formula & method & optical gap [eV] \\
\hline
La2O3 (approximate, optical) & experiment & 5.5 \\
Ag8GeS6 (α'', absorption edge, 293 K) & experiment & 1.48 \\
ZnO (P63mc, film, wurtzite, direct, spin-coated sol-gel film annealed at 200 C, Tauc plot) & experiment & 3.28 \\
V2O5 (light polarised E||a, along a) & experiment & 2.23 \\
B (amorphous, film, vacuum-deposited film, approximate value, optical absorption edge) & experiment & 1.32 \\
BiCuTeO (P4/nmm, optical absorption) & experiment & 0.4 \\
GaInO3 (film, approximate absorption edge; conducting film, possibly Sn-doped, optical absorption) & experiment & 3.3 \\
ZnO (P63mc, film, wurtzite, direct allowed, as-deposited RF sputtered, Tauc plot) & experiment & 3.12 \\
Al2O3 & experiment & 8.8 \\
Cu2O (film, direct, electrodeposited on SnO2-coated glass, Tauc plot) & experiment & 2.33 \\
ZnO (P63mc, film, wurtzite, direct, on quartz substrate, transmission, 298 K) & experiment & 3.22 \\
LiNbO3 & experiment & 3.2 \\
ZnS (film, 3% Cu-doped, SILAR-grown) & experiment & 3.99 \\
NiO (film, 4 nm thick, DC sputtered at 7.4% O2, unannealed, UV-Vis-NIR spectrophotometry, 298 K) & experiment & 4.17 \\
ReSi2 (indirect) & experiment & 0.12 \\
CdTe (film, as-deposited, electrodeposited n-CdTe/p-CdTe on CdS/FTO/glass, optical absorption) & experiment & 1.48 \\
ZnO (P63mc, film, wurtzite, sol-gel, solution 2, preheated 300 C, not annealed, optical transmittance) & experiment & 3.3 \\
MnTe (P63/mmc, NiAs type, approximate value) & experiment & 1.3 \\
WO3 (film, optical transmission) & experiment & 2.53 \\
LaTaON2 (powder, diffuse reflectance onset) & experiment & 2.0 \\
SiC (R3m, 15R, transmission and reflectivity, 298 K) & experiment & 2.9 \\
In2O3 (film, direct allowed, 74.3 nm thick, O2 pressure 9E-5 mbar, annealed at 360 C, Tauc plot) & experiment & 3.64 \\
ZnO (P63mc, film, wurtzite, direct, doped 2 at.% Al, sputtered at 275 C, optical absorption) & experiment & 3.41 \\
CdSiAs2 & experiment & 1.55 \\
ZnO (film, 5.2e+19 carriers per cm³, n-type, Cl-doped, 3.6 at% Cl, Burstein-Moss shifted, optical spectroscopy) & experiment & 3.41 \\
ZnO (P63mc, film, wurtzite, sol-gel, solution 2, preheated 250 C, annealed 700 C, optical transmittance) & experiment & 3.25 \\
CuGaS2 (film, chalcopyrite, direct; annealed at 600 C, optical absorption) & experiment & 2.49 \\
SnS (film, orthorhombic, direct allowed Tauc fit, source temperature 550 C, optical absorption) & experiment & 1.18 \\
CuTe2I (spectral reflectance, 298 K) & experiment & 1.2 \\
ZnTe & experiment & 2.15 \\
Cu2ZnSn(S0.68Se0.32)4 (film, kesterite, solar cell absorber, S/(S+Se) ratio by EDS, external quantum efficiency) & experiment & 1.4 \\
ZnO (film, hexagonal, direct transition, pulsed laser deposited, annealed at 373 K, Tauc plot) & experiment & 3.2 \\